Experimental results

Researchers measured Ru (polycrystal, 200 K) and found that its thermal conductivity is 118 W/(m K).

When (ZrO2)0.97(Y2O3)0.03 (ceramic, approximate value, >98% dense) is measured, the thermal conductivity is 3 W/(m K).